Some typical values of the band gap are 0 eV for PrRu₄As₁₂, 3.8 eV for praseodymium(III) oxide, 0 eV for praseodymium (Pr) and 0.3 eV for Pr0.5Sr0.5MnO3.